Laboratory data

Si (donor, interstitial, implanted, annealed 720 C, for K) was studied experimentally, and its defect level below the conduction band equals 0.04 eV.